Experimental results

SrTiO3 (film, MBE film, with GaN, GaN's edge is higher) was studied experimentally, and its size of the conduction band offset equals 0.2 eV.
As measured, CdS (spike-type offset, with Cu2ZnSnS4, CdS's edge is higher) is found to have a size of the conduction band offset of 0.41 eV.